In the laboratory, Gd2Fe15.5Cu1.5 (R-3m, powder, rhombohedral) shows a unit cell of a = 8.533 Å, c = 12.426 Å.
According to lab measurements, NbSe2 (P63/mmc, 2H) has a unit cell of a = 3.446 Å, c = 12.55 Å.
According to lab measurements, Cu2ZnSiS4 (orthorhombic) has a unit cell of c = 6.135 Å.
In the laboratory, SrAl4O7 (α, monoclinic) shows a unit cell of a = 13.039 Å, b = 9.011 Å, c = 5.536 Å.
In the laboratory, NiSi2Se4 (monoclinic) shows a unit cell of a = 6.038 Å, b = 3.411 Å, c = 11.014 Å.
According to lab measurements, RbMnF4 (monoclinic, 298 K) has a unit cell of c = 6.047 Å.
According to lab measurements, NdFeO3 has a unit cell of a = 5.441 Å, b = 5.573 Å, c = 7.753 Å.
In the laboratory, YBa2Cu3O6 (tetragonal, nominal formula) shows a unit cell of a = 3.857 Å, c = 11.819 Å.
In the laboratory, Al(OH)SO4(H2O)5 (jurbanite) shows a unit cell of a = 8.396 Å, b = 12.479 Å, c = 8.155 Å.
According to lab measurements, W2B5 has a unit cell of a = 2.982 Å.
According to lab measurements, Fe0.970Ni0.030 (powder, α, 1937 angstrom scale, probably kX units, 288 K) has a unit cell of a = 2.862 Å.
According to lab measurements, TiO (β, cF180) has a unit cell of a = 12.54 Å.
In the laboratory, Fe3C (cementite, 293 K) shows a unit cell of a = 4.516 Å, b = 5.077 Å, c = 6.727 Å.
In the laboratory, (Na2O)1.29(Al2O3)11 (P63/mmc, beta alumina, undoped, excess Na compensated by interstitials) shows a unit cell of c = 22.54 Å.
According to lab measurements, Zn(HSeO3)2(H2O)4 (monoclinic) has a unit cell of a = 14.683 Å, b = 7.558 Å, c = 11.031 Å.
According to lab measurements, Cs2PrO3 (Cs2PbO3 type) has a unit cell of a = 11.47 Å, b = 7.72 Å, c = 6.43 Å.
In the laboratory, Co2Ti (Fd-3m, C15 Cu2Mg type) shows a unit cell of a = 6.704 Å.
According to lab measurements, SiC (3C, 300 K) has a unit cell of a = 4.36 Å.
According to lab measurements, ZnWO4 (powder, wolframite) has a unit cell of a = 4.689 Å, b = 5.724 Å, c = 4.932 Å.
In the laboratory, Ag2SO4 (oF56) shows a unit cell of a = 5.82 Å.
In the laboratory, Zn (P63/mmc, hcp, 298 K) shows a unit cell of a = 2.7 Å.
In the laboratory, LiInS2 (annealed, rose-coloured) shows a unit cell of a = 6.893 Å.
According to lab measurements, MnO2 (I4/m, α (hollandite type)) has a unit cell of a = 9.878 Å, c = 2.865 Å.
In the laboratory, NdRu3B2 (P6/mmm, hexagonal CeCo3B2 type) shows a unit cell of c = 3.01 Å.
In the laboratory, Gd4(Ge3O10)(GeO4) (triclinic) shows a unit cell of a = 18.5 Å, b = 6.8 Å, c = 6.858 Å.
In the laboratory, SnCl2(H2O)2 (293 K) shows a unit cell of a = 9.32 Å, b = 7.255 Å, c = 8.97 Å.
According to lab measurements, Bi4Ag18O12 has a unit cell of a = 10.63 Å, b = 14.229 Å, c = 23.91 Å.
In the laboratory, Ba5W3Li2O15 (P63/mmc, 10H perovskite) shows a unit cell of a = 5.756 Å, c = 23.719 Å.
According to lab measurements, BaTiO3 (tetragonal, 393 K) has a unit cell of a = 4.002 Å, c = 4.021 Å.
According to lab measurements, In32ON17F43 (Ia-3, fluorite-derived) has a unit cell of a = 10.536 Å.
In the laboratory, Y7Rh3 (P63mc, D10/2 (Th7Fe3 type)) shows a unit cell of a = 9.793 Å, c = 6.196 Å.
In the laboratory, UBi (Fm-3m, B1 (rock salt)) shows a unit cell of a = 6.356 Å.